Reported measurements

compound	diffusion prefactor D0 (measured) [cm²/s]
Ti (Im-3m, β, below about 1200 C, for Nb)	0.0013
Pt (for Pt)	0.27
Nb (Im-3m, bcc, dilute limit, for T)	0.00044
Tl (β, for Tl)	0.7
Ca5(PO4)3F (fluorapatite, 3He, synthetic, proton-bombarded, for He)	0.065
Si (amorphous, film, hydrogenated a-Si:H with 1% hydrogen, deposited above 500 °C, for H)	120
InSb (self-diffusion, shallow part of profile, for In)	1.8e+13
PbI2 (for Pb)	11
Si (for Bi, 1493 to 1653 K)	1030
Y (α, hexagonal, for Y, along c, 1173 to 1573 K)	0.82
In0.45Pb0.55 (polycrystal, for Ag, 403 to 523 K)	0.0044
U (Im-3m, γ, for U, 1053 to 1353 K)	0.0012
Zn0.99Cu0.01 (for Zn, in the basal plane)	4.4
CsI (for Rb)	0.09
Fe0.903Cr0.097 (for Fe, 1050 to 1098 K)	0.42
Co (polycrystal, ferromagnetic, for Ni, 1045 to 1321 K)	0.34
CdTe (p-type, Bridgman grown, for Se)	0.00017
Co0.8Ni0.2 (polycrystal, paramagnetic region, for Co, 1363 to 1519 K)	2.4
Au (for Au, 873 to 1227 K)	0.031
Mo (Im-3m, bcc, for Mo)	1.8
GaAs (2e+18 carriers per cm³, n-type starting material, excess As pressure, for Sn, 1123 to 1373 K)	9.43e-08
SiC (from vapor phase, for Al)	8
Si (intrinsic, low As concentration (C < ni), for As)	23
Ag (chemical diffusion, 0-2 at.% Cu, for Cu, 1023 to 1073 K)	0.52
Fe (Fm-3m, γ, approximate value, for Mn)	0.57
Ge (trace concentration, for As)	0.71
W (Im-3m, bcc, for W)	0.04
Si (interstitial diffusion, intrinsic Si, for Mn, 1173 to 1473 K)	0.00069
GaAs (for S)	2.6e-05
U0.9Mo0.1 (for U, 1073 to 1313 K)	0.0025
Na (polycrystal, for In, 293 to 363 K)	1.8
Ti (Im-3m, β (bcc), high-temperature range of non-Arrhenius data, single-process fit, for Ni, 1673 to 1923 K)	0.29